Measurements on Pr0.3Tb0.7Fe1.8Mn0.1 (polycrystal, cubic Laves, melt-spun ribbon, annealed at 500 C) yield a Curie temperature of 366 °C. By experiment, one obtains for Fe2O3 (γ) a Curie temperature of 570 °C. Measurements on Fe0.36Ni0.64 (approximate, 65 wt% Ni) yield a Curie temperature of 610 °C. By experiment, one obtains for Fe77Y15B8 (amorphous, melt-spun) a Curie temperature of 86 °C. Measurements on Mg0.5Zn0.5Fe2O4 (ceramic, spinel) yield a Curie temperature of 120 °C. Measurements on Mg0.2Fe2.8O4 (Fd-3m, spinel) yield a Curie temperature of 555 °C. Measurements on Sm2Fe17N2.3 yield a Curie temperature of 477 °C. By experiment, one obtains for Yb2Co17 a Curie temperature of 911 °C. By experiment, one obtains for BaNiFe17O27 (W-type hexaferrite) a Curie temperature of 520 °C. By experiment, one obtains for Ni0.64Zn0.36Fe2O4 (ceramic) a Curie temperature of 350 °C. By experiment, one obtains for Co (approximate) a Curie temperature of 1140 °C. Measurements on Mg0.2Fe2.8O4 (spinel) yield a Curie temperature of 555 °C.